Values from experiment

compound & method & cohesive energy [kcal/mol] \\
\hline
Al & experiment & 77 \\
Ba (enthalpy of formation of gaseous atoms at 298 K, 298 K) & experiment & 42 \\
CaS (Fm-3m, rock salt) & experiment & 219 \\
Ru (enthalpy of sublimation) & experiment & 142 \\
Co (P63/mmc, hcp, enthalpy of atomization, 298 K) & experiment & 102 \\
U (standard enthalpy of atomization at 298 K, 298 K) & experiment & 125 \\
ZrC & experiment & 360 \\
Sn (enthalpy of atomisation at 298 K, 298 K) & experiment & 72 \\